Reported measurements

Task: give the experimental result for Mn2WSn (Fm-3m, L21, at 4.2 or 5 K).
Answer: saturation moment per atom 0.39 μB

Q: What saturation moment per atom has been measured for HoIr2 (Fd-3m, MgCu2 type)?
A: 2.5 μB.

Q: What saturation moment per atom has been measured for SrFe12O19 (P63/mmc, M-type hexagonal ferrite (magnetoplumbite), 0 K)?
A: 0.64 μB.

Task: give the experimental result for Gd2Fe16CoN2.8 (R-3m, powder, Th2Zn17 type, 300 K).
Answer: saturation moment per atom 1.5 μB

Q: What saturation moment per atom has been measured for Sc3In?
A: 0.041 μB.

Q: What saturation moment per atom has been measured for Gd (from low-temperature saturation magnetisation)?
A: 7.6 μB.

Task: give the experimental result for La0.67Sr0.33MnO3 (bulk).
Answer: saturation moment per atom 0.74 μB

Q: What saturation moment per atom has been measured for Fe3W3N (polycrystal, eta-6 carbide type, 5 K)?
A: 0.33 μB.

Task: give the experimental result for Co0.2Ni0.5Fe2.3O4 (Fd-3m, spinel, 10 K).
Answer: saturation moment per atom 0.43 μB

Q: What saturation moment per atom has been measured for Ti0.88Co0.12O2 (P42/mnm, film, rutile, sputtered film, moment per Co, 12 at.% Co)?
A: 0.038 μB.

Q: What saturation moment per atom has been measured for Pt2F6 (4.2 K)?
A: 0.2 μB.

Task: give the experimental result for SmOs2Zn20 (Fd-3m, powder, CeCr2Al20 type, approximate, from M(H) at 2 K, 2 K).
Answer: saturation moment per atom 0.034 μB

Task: give the experimental result for TbAl2.
Answer: saturation moment per atom 2.9 μB

Task: give the experimental result for Fe2GaO4 (spinel, quenched).
Answer: saturation moment per atom 0.68 μB

Q: What saturation moment per atom has been measured for Fe?
A: 2.2 μB.

Q: What saturation moment per atom has been measured for Er (hcp, easy axis 30 degrees from c, 0 K)?
A: 9.1 μB.

Task: give the experimental result for Ni (fcc).
Answer: saturation moment per atom 0.6 μB

Task: give the experimental result for Fe (bulk, tabulated as spin moment).
Answer: saturation moment per atom 2.2 μB

Task: give the experimental result for Ba2Cu2Fe12O22 (Y-type hexagonal ferrite, 0 K).
Answer: saturation moment per atom 0.19 μB

Q: What saturation moment per atom has been measured for Fe (α, bcc, low temperature)?
A: 2.2 μB.

Task: give the experimental result for Gd (hexagonal).
Answer: saturation moment per atom 7.3 μB

Q: What saturation moment per atom has been measured for NpFe2 (Fd-3m, cubic Laves phase (MgCu2 type))?
A: 0.87 μB.

Q: What saturation moment per atom has been measured for CrVF5?
A: 0.12 μB.

Q: What saturation moment per atom has been measured for Ba3Co2Fe24O41 (Z-type hexaferrite, 0 K)?
A: 0.45 μB.